Measured properties

composition	activation energy of diffusion (experimental) [eV]
Mg2Al3 (interdiffusion, for Al)	0.59
Mg2SiO4 (both buffers together, for Mg, along [100] and [010], 1373 to 1723 K)	4